{"formula": "Cu0.735Zn0.265 (for Zn, 1068 to 1163 K)", "source": "measured", "activation energy of diffusion [kJ/mol]": 172}
{"formula": "TiO2 (for O, 1223 to 1673 K)", "source": "measured", "activation energy of diffusion [kJ/mol]": 276.3}
{"formula": "SiO2 (amorphous, for Ne)", "source": "measured", "activation energy of diffusion [kJ/mol]": 44.3}
{"formula": "Co (for O, 1323 to 1573 K)", "source": "measured", "activation energy of diffusion [kJ/mol]": 241.2}